Measured properties

formula, source, standard entropy [cal/(mol K)]
"Fe2SiO4 (fayalite, 298 K)", experimental, 35.4
"ZnCO3 (R-3c, smithsonite, 298.15 K)", experimental, 19.7
"KAlSiO4 (kaliophilite, 298 K)", experimental, 31.85
"Ni (99.99% pure, 300 K)", experimental, 7.175
MnCl2 (298 K), experimental, 28.3
Na2V5O13.3 (298 K), experimental, 102
Tl2SeO4 (298 K), experimental, 56
"AlPO4 (berlinite, hexagonal, 298 K)", experimental, 21.7
Cd(OH)2 (298.1 K), experimental, 21
InSb (298 K), experimental, 20.95
GeO2 (298 K), experimental, 13.21
Ba2SiO4 (298 K), experimental, 42.1
"FeI2 (CdI2 type (I), 298 K)", experimental, 40
FeCl3 (298 K), experimental, 32.2
V (298.15 K), experimental, 6.915
VOCl (298 K), experimental, 18